Reported measurements

In the laboratory, KSrBP2O8 (tetragonal, calculated from X-ray cell) shows a density of 3.1 g/cm³.
According to lab measurements, Y3Al5O12 (garnet, Ce-doped) has a density of 4.56 g/cm³.